Experimental results

compound & method & Néel temperature [K] \\
\hline
CaCo0.5W0.5O3 & experiment & 26 \\
UOSe & experiment & 90 \\
TaFe2 (P63/mmc, MgZn2 type) & experiment & 30 \\
CeRh2Si2 (approximate, upper of two transitions) & experiment & 35 \\
Ho(Ir0.7Rh0.3)4B4 (P42/nmc, CeCo4B4 type) & experiment & 2.6 \\
Fe2O3 (α (hematite)) & experiment & 948 \\
HoSb (Fm-3m, NaCl type) & experiment & 5.25 \\
CrF3 (R-3c, VF3 type, canted antiferromagnet) & experiment & 69.8 \\
MnO2 & experiment & 86 \\
Dy (hexagonal, onset of helical order) & experiment & 179 \\
NiS (P63/mmc, first-order transition) & experiment & 263 \\
Cu(NH3)4SO4(H2O) (three-dimensional ordering) & experiment & 0.37 \\
FeSO4 & experiment & 23 \\
CePd2In & experiment & 1.23 \\
TbMnO3 (perovskite) & experiment & 41 \\
TbOOH & experiment & 10 \\